Values from experiment

## Mg (hcp, approximate near-constant value over range, 300 to 700 K)
Measured results
volume thermal expansion coefficient: 75 10⁻⁶/K

## Zn (298 K)
Measured results
volume thermal expansion coefficient: 91 10⁻⁶/K

## LiBr (mean over range, 89 to 194 K)
Measured results
volume thermal expansion coefficient: 118 10⁻⁶/K

## SiO2 (stishovite, 293 K)
Measured results
volume thermal expansion coefficient: 16 10⁻⁶/K